## ZnSeO3(H2O)2 (monoclinic, calculated from lattice parameters)
Measured results
density: 3.52 g/cm³

## LiNO3(H2O)3
Measured results
density: 1.6 g/cm³

## Gd2(SO4)3(H2O)8 (C2/c, monoclinic)
Measured results
density: 3.01 g/cm³

## Si3N4 (P31c, α, theoretical density from lattice constants)
Measured results
density: 3.186 g/cm³